The bandgap in Na₂ZnSnS₄ amounts to 3.1 eV. AuZn₃ is a metal (E_g = 0 eV).